Measured properties

Researchers measured Zn2In2S5 (hexagonal, polytype III) and found that its unit cell is c = 46.2 Å.
When Fe(PO3)3 (P63cm, powder, E-form (cyclononaphosphate)) is measured, the unit cell is a = 11.11 Å, c = 9.54 Å.
Researchers measured BaSiNb10O19 (P63) and found that its unit cell is a = 7.777 Å, c = 14.51 Å.
When HoMn0.7Cr0.3O3 (orthorhombic GdFeO3 type, high-pressure synthesised phase) is measured, the unit cell is a = 5.26 Å, b = 5.74 Å, c = 7.44 Å.